## Ni (deuterium, for H, 673 to 1273 K)
Lab-measured results
activation energy of diffusion: 9.243 kcal/mol

## Bi2Se3 (C33, for Cd, 573 to 673 K)
Lab-measured results
activation energy of diffusion: 21.3 kcal/mol

## Fe (Im-3m, α, paramagnetic range, for Fe, 1082 to 1178 K)
Lab-measured results
activation energy of diffusion: 57.2 kcal/mol

## U0.39Zr0.61 (polycrystal, for U, 1173 to 1338 K)
Lab-measured results
activation energy of diffusion: 40.3 kcal/mol